Laboratory data

As measured, SmP5O14 (type I) is found to have a monoclinic angle β of 90 °. NaCa4Al9Si27O72(H2O)24 (heulandite) was studied experimentally, and its monoclinic angle β equals 92 °. Te(OH)6(Rb3P3O9)(H2O) was studied experimentally, and its monoclinic angle β equals 113 °. MoF4OSbF5 was studied experimentally, and its monoclinic angle β equals 93 °. Bi2Sr2CuO6 (monoclinic, C2/m or Cm (non-superconducting B phase)) was studied experimentally, and its monoclinic angle β equals 105 °. As measured, Li2(NH4)4P6O18(H2O)4 is found to have a monoclinic angle β of 106 °. As measured, TlDyTe2 (monoclinic) is found to have a monoclinic angle β of 110 °. As measured, BaAl3(PO4)(PO3OH)(OH)6 (gorceixite) is found to have a monoclinic angle β of 125 °. As measured, NbAs2 (NbAs2 type, monoclinic) is found to have a monoclinic angle β of 119 °. RbO3 (253 K) was studied experimentally, and its monoclinic angle β equals 122 °. Pr3Fe27.56Ti1.44 (Nd3(Fe,Ti)29 type) was studied experimentally, and its monoclinic angle β equals 97 °. RbBa2SnS4Cl (monoclinic) was studied experimentally, and its monoclinic angle β equals 90 °. As measured, AgPb7Sb5S15 (chukotkaite, monoclinic) is found to have a monoclinic angle β of 91 °. As measured, K2Ca(UO2)(CO3)3(H2O)6 (braunerite) is found to have a monoclinic angle β of 102 °. As measured, SrRb2P2O7 is found to have a monoclinic angle β of 116 °. NaCa2Mg5(Si7Al)O22(OH)2 (edenite, approximate, natural mineral) was studied experimentally, and its monoclinic angle β equals 105 °. As measured, TcAl4 (monoclinic) is found to have a monoclinic angle β of 100 °. As measured, FeYb4S7 (Y5S7 type) is found to have a monoclinic angle β of 105 °. As measured, Ca4Mg(AsB6O11(OH)6)2(H2O)14 (teruggite) is found to have a monoclinic angle β of 99 °. In10Sn6S21 (monoclinic) was studied experimentally, and its monoclinic angle β equals 95 °. As measured, KAl2(AlSi3O10)(OH)2 (muscovite-1M) is found to have a monoclinic angle β of 102 °. Ca4H25.184O13.36Si16.4Al7.6O48 (leonhardite (LAU), 15 K) was studied experimentally, and its monoclinic angle β equals 112 °. Na3Zr2Si2PO12 (powder, monoclinic NASICON, 293 K) was studied experimentally, and its monoclinic angle β equals 124 °. K4Na4Al8Si8O32(H2O)10 (powder, amicite) was studied experimentally, and its monoclinic angle β equals 88 °. As measured, Cu2SiS3 (monoclinic) is found to have a monoclinic angle β of 107 °. La7O6(BO3)(PO4)2 (monoclinic) was studied experimentally, and its monoclinic angle β equals 98 °. As measured, Ni3Sn4 (Ni3Sn4 type, monoclinic) is found to have a monoclinic angle β of 105 °. V0.98Ti0.02O2 (M1, 298 K) was studied experimentally, and its monoclinic angle β equals 123 °. As measured, MgYbSi2O5N (diopside type pyroxene) is found to have a monoclinic angle β of 106 °. As measured, SeNb2F14 is found to have a monoclinic angle β of 103 °. Ag2S (α, monoclinic) was studied experimentally, and its monoclinic angle β equals 100 °. As measured, SiO2 (MX-1 tridymite, average structure, 295 K) is found to have a monoclinic angle β of 92 °.